Experimental results

In the laboratory, Ni (polycrystal, magnetically saturated) shows a Young's modulus of 222 GPa.
In the laboratory, SiC (ceramic, 98% dense, mechanically alloyed, spark plasma sintered, 298 K) shows a Young's modulus of 380 GPa.
In the laboratory, C (Fd-3m, diamond, isotropic aggregate from single-crystal data) shows a Young's modulus of 1141 GPa.
In the laboratory, Si3N4 (crystalline) shows a Young's modulus of 385 GPa.
In the laboratory, BN (ceramic, perpendicular to pressing direction, 2.08 g/cm3, contains 6% B2O3, 298 K) shows a Young's modulus of 41 GPa.
According to lab measurements, SiC (298 K) has a Young's modulus of 476 GPa.
According to lab measurements, WC (298 K) has a Young's modulus of 650 GPa.
According to lab measurements, Cu (polycrystal, oxygen-free, annealed, 298 K) has a Young's modulus of 117 GPa.
In the laboratory, Al2O3 (whisker, along its axis) shows a Young's modulus of 428 GPa.
According to lab measurements, BeO (ceramic, sintered, approximately 5% porosity) has a Young's modulus of 310 GPa.
According to lab measurements, TiB2 (reinforcement fibre) has a Young's modulus of 510 GPa.
In the laboratory, ThO2 (ceramic) shows a Young's modulus of 240 GPa.
According to lab measurements, Al2SiO4F2 (topaz, along 45 deg between b and c) has a Young's modulus of 261.8 GPa.
In the laboratory, SiC (ceramic, density 3.0-3.15 g/cm3) shows a Young's modulus of 440 GPa.
In the laboratory, W shows a Young's modulus of 408.3 GPa.
In the laboratory, Ta (quasi-isotropic, 298 K) shows a Young's modulus of 183.69 GPa.
In the laboratory, Cu shows a Young's modulus of 122.5 GPa.
According to lab measurements, PbTiO3 (tetragonal, a domain, in-plane polarization, along a) has a Young's modulus of 58.6 GPa.
According to lab measurements, Au (polycrystal, random grain orientation) has a Young's modulus of 82.7 GPa.
According to lab measurements, Sn (body-centred tetragonal) has a Young's modulus of 55 GPa.
In the laboratory, CaSrZnYbLi0.55Mg0.45 (amorphous) shows a Young's modulus of 16.1 GPa.
In the laboratory, Cu (polycrystal, 99.98% Cu, 644 K) shows a Young's modulus of 94.5 GPa.
In the laboratory, Tl (annealed, 293 K) shows a Young's modulus of 7.94 GPa.
According to lab measurements, SiC (ceramic, rough typical value) has a Young's modulus of 350 GPa.
In the laboratory, Ge (p-type, 15.0 ohm cm, along [111]) shows a Young's modulus of 155 GPa.
According to lab measurements, KBr (polycrystal, 298 K) has a Young's modulus of 20 GPa.
In the laboratory, Si3N4 (amorphous, film, LPCVD film, deposited at 835 C, tensile stress 226 MPa) shows a Young's modulus of 276 GPa.
According to lab measurements, Si (polycrystal) has a Young's modulus of 167 GPa.
According to lab measurements, Zn (hexagonal, 293 K) has a Young's modulus of 100 GPa.
In the laboratory, SiC (ceramic) shows a Young's modulus of 407 GPa.
In the laboratory, U (polycrystal, alpha, as cast, 298 K) shows a Young's modulus of 205 GPa.
According to lab measurements, BN (ceramic, hexagonal, textured ceramic, perpendicular to platelets, along c) has a Young's modulus of 20 GPa.